Reported measurements

Researchers measured BaTiO3 (Faraday rotation, 403 K) and found that its band gap is 3.25 eV. Researchers measured GaAs (2 K) and found that its band gap is 1.52 eV. Researchers measured MnSb2S4 (thermal gap, electrical conductivity, 600 to 750 K) and found that its band gap is 1.0 eV. When InLa3Ge0.5S7 (hexagonal) is measured, the band gap is 2.61 eV.